Measured properties

formula	bulk modulus (measured) [GPa]
MgSiO3 (perovskite, isothermal, 298 K)	261
KCl0.402Br0.598 (Fm-3m, rock salt, adiabatic, from single-crystal constants, 298 K)	16.3
MgSiO3 (majorite)	165.6
SiO2 (amorphous, fused quartz)	36.4
LiF	62.1
MgTi2O5 (Cmcm, karrooite (pseudobrookite type), ordered cations, K' fixed at 4)	165
CoF2	102
CaCO3 (R-3c, calcite, 298 K)	69
NaCl (rock salt)	24
U	115
RbCl (6-coordinated)	16.7
ZnAl2O4 (Fd-3m, spinel, adiabatic, 298 K)	207